Values from experiment

In the laboratory, Fe67Co18B14Si1 (amorphous) shows a Curie temperature of 415 °C.
In the laboratory, Mn1.34Ga0.46Ge1.20 (P4/nmm, film, MnAlGe type) shows a Curie temperature of 120 °C.
According to lab measurements, Ni (99% Ni) has a Curie temperature of 360 °C.
In the laboratory, MnBi (P63/mmc, NiAs type) shows a Curie temperature of 350 °C.
In the laboratory, Fe7S8 (pyrrhotite, monoclinic) shows a Curie temperature of 325 °C.
In the laboratory, CaFe4O7 (monoclinic) shows a Curie temperature of 135 °C.
In the laboratory, Li0.36Zn0.2Ni0.08Fe2.36O4 (ceramic, spinel) shows a Curie temperature of 530 °C.
In the laboratory, Zn0.57Fe2.43O4 (Fd-3m, powder, spinel, fine-grained, crystallites about 60 nm) shows a Curie temperature of 398 °C.
In the laboratory, Nd2(Fe0.85Co0.15)14B shows a Curie temperature of 470 °C.
According to lab measurements, Fe2O3 (maghemite (γ), sample with small amounts of impurities) has a Curie temperature of 645 °C.
In the laboratory, Fe50Al25Cr25 (approximate, annealed 48 h at 475 C) shows a Curie temperature of 135 °C.
In the laboratory, Sm0.8Zr0.2Fe10Si2 (I4/mmm, ThMn12 type, nominal composition) shows a Curie temperature of 314 °C.